Values from experiment

Experiments find that WC (ceramic) has a thermal conductivity of 70 W/(m K).
Experiment gives Ar (solid, 20 K) a thermal conductivity of 1.4 W/(m K).